{"formula": "KCN (cubic, 298 K)", "source": "measured", "density [g/cm³]": 1.6}
{"formula": "K4SnSe4 (orthorhombic, calculated from X-ray cell)", "source": "measured", "density [g/cm³]": 3.1}
{"formula": "NaCa2Mg2(AsO4)3 (Ia-3d, garnet)", "source": "measured", "density [g/cm³]": 4.1}
{"formula": "Al2O3 (ceramic, 99.6% pure)", "source": "measured", "density [g/cm³]": 3.9}
{"formula": "Se (β, monoclinic)", "source": "measured", "density [g/cm³]": 4.4}
{"formula": "KHCO3 (monoclinic, given as specific gravity)", "source": "measured", "density [g/cm³]": 2.2}
{"formula": "SiC (β, fcc)", "source": "measured", "density [g/cm³]": 3.2}
{"formula": "Ti(HAsO4)2(H2O) (α)", "source": "measured", "density [g/cm³]": 3.3}
{"formula": "CaB6 (288 K)", "source": "measured", "density [g/cm³]": 2.4}
{"formula": "C (Fd-3m, diamond, bort variety)", "source": "measured", "density [g/cm³]": 3.5}
{"formula": "Pt (fcc)", "source": "measured", "density [g/cm³]": 21}
{"formula": "GeO2 (amorphous)", "source": "measured", "density [g/cm³]": 3.7}
{"formula": "ZnSnAs2 (F-43m, sphalerite, high-temperature form)", "source": "measured", "density [g/cm³]": 5.5}
{"formula": "Cu8ZnFe2Ge2S12 (omariniite, orthorhombic, calculated from X-ray cell)", "source": "measured", "density [g/cm³]": 4.3}
{"formula": "NaAl(AsO4)F (durangite, monoclinic, calculated from X-ray cell)", "source": "measured", "density [g/cm³]": 3.9}
{"formula": "Mg6Fe2CO11(H2O)12 (brugnatellite, specific gravity)", "source": "measured", "density [g/cm³]": 2.1}
{"formula": "P (Hittorf's (violet, red form V))", "source": "measured", "density [g/cm³]": 2.3}
{"formula": "Mg2Al4Si5O18 (cordierite, purely crystalline material)", "source": "measured", "density [g/cm³]": 2.5}
{"formula": "BaPd(OH)4(H2O) (orthorhombic, measured directly)", "source": "measured", "density [g/cm³]": 3.8}
{"formula": "WSi2 (300 K)", "source": "measured", "density [g/cm³]": 9.9}
{"formula": "Pr2Fe14B", "source": "measured", "density [g/cm³]": 7.4}
{"formula": "NpCl3 (hexagonal)", "source": "measured", "density [g/cm³]": 5.6}
{"formula": "Zr5Si3", "source": "measured", "density [g/cm³]": 6}
{"formula": "NaCl (halite, 298 K)", "source": "measured", "density [g/cm³]": 2.2}